## HoBa2Cu3O7 (orthorhombic 123)
Experimental results
unit cell: c = 11.676 Å

## TaH0.04 (body-centred cubic)
Experimental results
unit cell: a = 3.314 Å

## CaKP3O9
Experimental results
unit cell: a = 7.316 Å, b = 12.44 Å, c = 9.955 Å

## CsNiF3 (hexagonal, 298 K)
Experimental results
unit cell: a = 6.236 Å, c = 5.225 Å

## Hg2Cu2F6S (Fd-3m, pyrochlore)
Experimental results
unit cell: a = 10.735 Å

## Cu17Sn3 (Im-3m, β, A2, phase stable above 600 C)
Experimental results
unit cell: a = 3.026 Å

## C (Fd-3m, diamond, natural diamond)
Experimental results
unit cell: a = 3.57 Å

## NbC0.98 (Fm-3m, B1 (NaCl type))
Experimental results
unit cell: a = 4.47 Å

## CrSb (NiAs type)
Experimental results
unit cell: a = 4.11 Å

## Pb4MnSb6S14 (monoclinic)
Experimental results
unit cell: a = 4.022 Å, b = 19.178 Å, c = 15.837 Å

## KFe(SO4)2 (yavapaiite)
Experimental results
unit cell: a = 8.186 Å, b = 5.156 Å, c = 7.893 Å

## PuC (Fm-3m, NaCl type, C-rich composition)
Experimental results
unit cell: a = 4.974 Å

## WS2 (R3m, 3R)
Experimental results
unit cell: a = 3.158 Å, c = 18.49 Å

## ZnFe2O4 (film, spinel, 298 K)
Experimental results
unit cell: a = 8.42 Å

## V2O3 (R-3c, corundum)
Experimental results
unit cell: a = 4.95 Å, c = 14 Å

## NaAl(SO4)2(H2O)12 (cubic (soda alum))
Experimental results
unit cell: a = 12.21 Å

## Fe1.2Mo6Se8 (triclinic)
Experimental results
unit cell: a = 6.8 Å, b = 6.66 Å, c = 6.66 Å

## K4Pb6(AsO4)4(SO4)2 (hexagonal)
Experimental results
unit cell: a = 10.13 Å, c = 7.459 Å

## URu2Al10 (YbFe2Al10 type)
Experimental results
unit cell: a = 9.035 Å, b = 10.249 Å, c = 9.127 Å

## Tl12Al12Si12O48 (Pm-3m, zeolite A, dehydrated)
Experimental results
unit cell: a = 12.18 Å

## TcAl6 (MnAl6 type, Ccmm setting)
Experimental results
unit cell: a = 6.58 Å, b = 7.63 Å, c = 9 Å

## CdGa2Te4 (I-4, thiogallate type)
Experimental results
unit cell: a = 6.117 Å

## VS (P63/mmc, NiAs type)
Experimental results
unit cell: a = 3.34 Å, c = 5.785 Å

## MgCe (CsCl type)
Experimental results
unit cell: a = 3.906 Å

## Rb (Im-3m, bcc, 77 K)
Experimental results
unit cell: a = 5.61 Å

## CdGa2Te4 (I-4, thiogallate type, along c)
Experimental results
unit cell: c = 11.8 Å

## MgSO4(H2O)7 (epsomite)
Experimental results
unit cell: a = 11.876 Å, b = 12.002 Å, c = 6.859 Å

## Ba8.01Ga16.57Sn28.62Sb0.81 (I-43m, 1.4e+19 carriers per cm³, type-VIII clathrate, 300 K)
Experimental results
unit cell: a = 11.573 Å

## Ba(Ca0.5Te0.5)O3 ((NH4)3FeF6 type)
Experimental results
unit cell: a = 8.393 Å

## Pr2Si2O7 (P41, A-type (α-Ca2P2O7))
Experimental results
unit cell: a = 6.766 Å, c = 24.608 Å

## SiI4 (cubic)
Experimental results
unit cell: a = 12.01 Å

## Be (hcp)
Experimental results
unit cell: a = 2.285 Å, c = 3.583 Å